{"formula": "Zn2AsO4OH (Pnnm, at 589 nm, adamite, natural mineral, varies with composition, middle principal value)", "source": "measured", "refractive index": 1.742}
{"formula": "KAlSi3O8 (microcline, visible)", "source": "measured", "refractive index": 1.52}
{"formula": "NH4Al(SO4)2(H2O)12 (at 589 nm, cubic, H4_13 type)", "source": "measured", "refractive index": 1.4594}
{"formula": "Al (film, at 1000 nm)", "source": "measured", "refractive index": 1.45}